Reported measurements

Y2O3 (Ia-3, cubic) | measured | density 5.033 g/cm³
S (α, orthorhombic) | measured | density 2.05 g/cm³